Reported measurements

Ta (373 K) by measurement -> resistivity 16.7 μΩ cm
Pb (A1, 273 K) by measurement -> resistivity 18.8 μΩ cm
CrB (Cmcm, orthorhombic, Bf type) by measurement -> resistivity 64 μΩ cm
Ga (along a, 77.55 K) by measurement -> resistivity 3.08 μΩ cm
Ag (wire, 291 K) by measurement -> resistivity 1.629 μΩ cm
W (residual resistivity subtracted, 295 K) by measurement -> resistivity 5.3 μΩ cm
Cu0.57Ni0.43 (295 K) by measurement -> resistivity 49 μΩ cm
TiB2 (1.5 cm long crystal, 16.5 and 90 deg to growth axis, 298 K) by measurement -> resistivity 6.7 μΩ cm